By experiment, one obtains for Bi2GeO5 (mean over 5 or 6 nearest O, for Bi-O) a bond length of 2.35 Å.

Measurements on CsI (for Cs-I) yield a bond length of 3.97 Å.

Measurements on Ba2EuIrO6 (P63/mmc, 6-layer perovskite, shortest Ba-O, Ba2 site, for Ba-O) yield a bond length of 2.916 Å.

By experiment, one obtains for Pb(PO3)2 (P21/c, polymetaphosphate, mean over 7-coordinate Pb site, for Pb-O) a bond length of 2.58 Å.

Measurements on La1.85Sr0.15CuO4 (shorter Cu-O bond, for Cu-O) yield a bond length of 1.89 Å.

By experiment, one obtains for Tl2Mn2O7 (Fd-3m, pyrochlore, for Mn-O) a bond length of 1.9 Å.

Measurements on CaNi(CN)4(H2O)5 (C2-N2, within cyanide, for C-N) yield a bond length of 1.152 Å.

By experiment, one obtains for Ni50Nb50 (amorphous, for Nb-Nb) a bond length of 3.02 Å.

By experiment, one obtains for TmPd2Si2 (I4/mmm, polycrystal, ThCr2Si2 type, for Tm-Si) a bond length of 3.14 Å.

By experiment, one obtains for CsO3 (α, one of two inequivalent O-O bonds, for O-O) a bond length of 1.333 Å.

By experiment, one obtains for Ti (hcp, for Ti-Ti) a bond length of 2.91 Å.

Measurements on SrMoO4 (scheelite, for Mo-O) yield a bond length of 1.778 Å.

Measurements on K2NaFeF6 (Fm-3m, powder, elpasolite, for Fe-F) yield a bond length of 1.91 Å.

By experiment, one obtains for Rb2Pt(CN)4(FHF)0.4 (spacing along Pt chain, for Pt-Pt) a bond length of 2.8 Å.

Measurements on NiF2 (four shorter bonds, for Ni-F) yield a bond length of 1.98 Å.

Measurements on MnUO4 (Imma, Mn-O(1), longer Mn-O, for Mn-O, 298 K) yield a bond length of 2.23 Å.

Measurements on CaH2 (Pnma, orthorhombic, shorter of two listed distances, for Ca-H) yield a bond length of 2.32 Å.

By experiment, one obtains for RuBr3 (short distance of alternating chain along c, for Ru-Ru) a bond length of 2.73 Å.

By experiment, one obtains for TiSe2 (CdX2 type (layered), for Ti-Se) a bond length of 2.554 Å.

By experiment, one obtains for RbCl (for Rb-Cl, 298 K) a bond length of 3.27 Å.

By experiment, one obtains for CoSb2 (CoSb2 type, shorter of alternating metal-metal distances in chains, for Co-Co) a bond length of 3.03 Å.

By experiment, one obtains for SbITe (for Sb-I) a bond length of 3.22 Å.

Measurements on Tl2Ba2CuO6 (I4/mmm, tetragonal Tl-2201, annealed in Ar, quenched from 813 K, Tc 65 K, for Cu-O) yield a bond length of 1.93 Å.

Measurements on Mg(PO2Cl2)2(POCl3)2 (in PO2Cl2 group, one of two inequivalent bonds, for P-O) yield a bond length of 1.44 Å.